By experiment, one obtains for Fe2O3 (α, hematite, 298 K) a formation enthalpy of -822 kJ/mol. By experiment, one obtains for SbOCl (P21/c, 298 K) a formation enthalpy of -374 kJ/mol. Measurements on GeO2 (quartz form, 298 K) yield a formation enthalpy of -540 kJ/mol. By experiment, one obtains for MoSi2 (tetragonal) a formation enthalpy of -132 kJ/mol. By experiment, one obtains for TiH2 (γ) a formation enthalpy of -144 kJ/mol. By experiment, one obtains for TiO2 (298 K) a formation enthalpy of -939 kJ/mol. By experiment, one obtains for Ni0.66Al0.34(CO3)0.02(SO4)0.15(OH)2(H2O)0.21 (layered double hydroxide) a formation enthalpy of -940 kJ/mol. Measurements on SnSe (298 K) yield a formation enthalpy of -94 kJ/mol. By experiment, one obtains for CrB2 (hexagonal) a formation enthalpy of -94 kJ/mol. Measurements on LiNbO3 yield a formation enthalpy of -1340 kJ/mol. Measurements on SiC (β, cubic, 298 K) yield a formation enthalpy of -73 kJ/mol. Measurements on MnO2 (pyrolusite, 298 K) yield a formation enthalpy of -520 kJ/mol. By experiment, one obtains for V2O5 (298 K) a formation enthalpy of -1560 kJ/mol. Measurements on NiO (α, NaCl type, 298 K) yield a formation enthalpy of -241 kJ/mol. By experiment, one obtains for Al2O3 (κ, 298.15 K) a formation enthalpy of -1660 kJ/mol. By experiment, one obtains for CdCl2 (trigonal) a formation enthalpy of -392 kJ/mol.